compound	refractive index (measured)
Ca2Mg5Si8O22(OH)2 (C2/m, at 589 nm, tremolite, single value for birefringent mineral)	1.622
AsI3(S8)3 (at 589 nm, in the basal plane)	2.3036
MgO (film, at 550 nm)	1.7
As2Se3 (amorphous, at 1153 nm)	2.893
Na2S2O3(H2O)5 (at 671 nm, greatest principal value)	1.5311
CeO2 (film, mean over transparent range above 0.4 um)	2.2
PbS2O6(H2O)4 (at 589 nm, along c)	1.6557
NH4I (at 589 nm, cubic)	1.7031
Mg3Mn3B2O10 (at 589 nm, pinakiolite, middle principal value)	2.05
CaZrO3 (Pnma, at 589 nm, orthorhombic perovskite, least principal value)	2.05
Al2O3 (R-3c, at 5348 nm, α (sapphire))	1.6
Al6Si2O13 (at 589 nm, mullite, single value)	1.67
NH4H2AsO4 (approximate, visible, in the basal plane)	1.58
CaAl2O4(H2O)10 (at 589 nm, hexagonal, mean refractive index)	1.48
Ca3Al2O6 (Pm-3m, at 589 nm, cubic)	1.71
LiNbO3 (at 529 nm, along c)	2.2325